Experimental results

Experiments find that Mo (99.9% purity) has a density of 10.2 g/cm³. Experiment gives Na2Al2Si3O10(H2O)2 (natrolite, given as specific gravity) a density of 2.25 g/cm³. Experiments find that NiCO3 (R-3c, gaspeite) has a density of 4.388 g/cm³. Experiments find that MoF5 has a density of 3.5 g/cm³. Experiment gives Co2Ge (hexagonal, theoretical) a density of 8.91 g/cm³. Experiment gives SiO2 (amorphous, film, deposited from SiH4 + O2 at 450 C, contains H) a density of 2.1 g/cm³. Experiments find that Si0.8Ge0.2 has a density of 3 g/cm³. Experiments find that CaMoO4 (powellite, average specific gravity of natural samples) has a density of 4.34 g/cm³. Experiments find that NbSe2 (P-6m2, layered hexagonal) has a density of 6.28 g/cm³. Experiment gives Ca(OH)2 (298 K) a density of 2.23 g/cm³. Experiment gives NaMnP (P4/nmm, Cu2Sb type, measured density) a density of 3.13 g/cm³. Experiment gives Li2SO4 (288 K) a density of 2.21 g/cm³.